Reported measurements

When Ag (elastic, 0 K) is measured, the Debye temperature is 227 K.

When Rh (Fm-3m, fcc) is measured, the Debye temperature is 370 K.

Researchers measured Li2Pt1.5Pd1.5B (calorimetric) and found that its Debye temperature is 242 K.

When Au (extrapolated to 0 K, elastic, 0 K) is measured, the Debye temperature is 161.6 K.

When (La0.925Ca0.075)2CuO4 (calorimetric) is measured, the Debye temperature is 385 K.

When Cu (fcc) is measured, the Debye temperature is 315 K.

When C36K (calorimetric) is measured, the Debye temperature is 385.2 K.

Researchers measured NaCl and found that its Debye temperature is 292 K.